Laboratory data

CuGaS2 (I-42d, at 10000 nm, along c) by measurement -> refractive index 2.4311
CaSO4 (at 589 nm, greatest principal value) by measurement -> refractive index 1.6136
LiNbO3 (ordinary index n0, in the basal plane) by measurement -> refractive index 2.286
InAs (long-wavelength limit, below absorption edge) by measurement -> refractive index 3.44
AlAs by measurement -> refractive index 3.1
Gd2(MoO4)3 (at 532.1 nm, orthorhombic, greatest principal value) by measurement -> refractive index 1.9102
Si (amorphous, at 193 nm, 298 K) by measurement -> refractive index 1
Mg3F2SiO4 (at 589 nm, middle principal value) by measurement -> refractive index 1.552
Na2HPO4(H2O)12 (at 535 nm, least principal value) by measurement -> refractive index 1.4348
MnSO4(H2O)5 (at 589 nm, triclinic, chalcanthite type, greatest principal value) by measurement -> refractive index 1.514
CaF2 (Fm-3m, at 500 nm, fluorite) by measurement -> refractive index 1.436
Pb2SiO4 (at 589 nm, middle principal value) by measurement -> refractive index 2.15
Na2Ca(PO4)F (P1, at 589 nm, nacaphite, middle principal value) by measurement -> refractive index 1.515
CaTiSiO5 (average index, visible light) by measurement -> refractive index 1.9
Al2(SO4)(OH)4(H2O)7 (at 589 nm, aluminite, Green River specimen, least principal value) by measurement -> refractive index 1.46
ZnO (powder, rounded single value) by measurement -> refractive index 2